Reported measurements

[lab-measured] Li0.05Ni0.95O (p-type, 1373 K): thermal conductivity = 3.5 W/(m K)
[lab-measured] BeO (ceramic, hot pressed, 773 K): thermal conductivity = 62.7 W/(m K)
[lab-measured] Al6Si2O13 (mullite, 673 K): thermal conductivity = 4.18 W/(m K)
[lab-measured] Cu (373 K): thermal conductivity = 382 W/(m K)